Measured properties

According to lab measurements, Ni (commercial-purity nickel, 298 K) has a Young's modulus of 207 GPa.
According to lab measurements, CaCO3 (R-3c, calcite, in the basal plane) has a Young's modulus of 88.03 GPa.
In the laboratory, PbSe (300 K) shows a Young's modulus of 65.2 GPa.
In the laboratory, C (Fd-3m, diamond, approximate value) shows a Young's modulus of 1000 GPa.
In the laboratory, Al2O3 (ceramic, 773 K) shows a Young's modulus of 345 GPa.
In the laboratory, PbTe (polycrystal, cubic, isotropic average from single-crystal data, 293 K) shows a Young's modulus of 56 GPa.
According to lab measurements, SiO2 (amorphous, vitreous silica) has a Young's modulus of 71.6 GPa.
In the laboratory, Ag (minimum over directions, along [100]) shows a Young's modulus of 43.15 GPa.
According to lab measurements, SiC (ceramic, hot-pressed, 98% SiC, zero porosity) has a Young's modulus of 450 GPa.
In the laboratory, SiO2 (amorphous, film, PECVD, 1.0 um thick) shows a Young's modulus of 60.1 GPa.
In the laboratory, Cr2AlC (polycrystal, sintered, density 4.97 g/cm3, parallel to compaction direction) shows a Young's modulus of 330 GPa.
According to lab measurements, Si has a Young's modulus of 169 GPa.
According to lab measurements, Co (hexagonal) has a Young's modulus of 211 GPa.
According to lab measurements, Sm (α, 298 K) has a Young's modulus of 49.7 GPa.
In the laboratory, CaLa2S4 shows a Young's modulus of 95 GPa.
In the laboratory, Ta (polycrystal, commercially pure, powder metallurgy product, 293 K) shows a Young's modulus of 185 GPa.